formula	heat of adsorption (lab-measured) [kcal/mol]
Fe (film, evaporated film, approximate, independent of coverage, for H2, 90 K)	27
W (polycrystal, beta state, dissociative, approximate, for N2)	85
Ni (chemisorption, for O2)	115
Ni ((111) face, fcc, initial heat, low coverage, for CO)	27
CoCl2 (zero surface coverage, for 2-chloropentane, 323 to 353 K)	12
W (dilute layer, chemisorption, approximate, for CO)	100
Co (film, initial heat, low coverage, evaporated film, for CO2)	37
Ni (metal-atom bond strength, relative to free gas atom, for C)	169